Reported measurements

formula	static permittivity (lab-measured)
K0.5Na0.5NbO3 (at 1 kHz)	240
EuBa2HfO5.5 (Fm-3m, at 1 MHz)	21
Ta2O5 (approximate value)	22
WO3 (film, anodic oxide film)	42
LaAlO3 (approximate, microwave substrate)	25
Mg5Nb4O15 (ceramic, at 8.3 GHz)	11
Al(OH)3	7
MnNb2O6 (at 5-500 kHz, along c, 298 K)	30.7
MgAl2O4 (Fd-3m, ceramic, spinel, at 8.5 GHz)	8.26
Y2O3 (film, grown by PLD)	15
Ca0.7Nd0.3Ti0.7Ga0.15Al0.15O3 (ceramic, at microwave frequency)	45
Al2O3	9.9
LiBr (Fm-3m, NaCl type)	13.25
Ge (at 9.4 GHz)	16.6
SiC (P63mc, 4H, undoped, 298 K)	10
TiO2 (P42/mnm, rutile, along a, 1000 K)	58